{"formula": "Cr2Te3 (film, 36.6 nm thick, CVD on mica)", "source": "measured", "Curie temperature [K]": 165}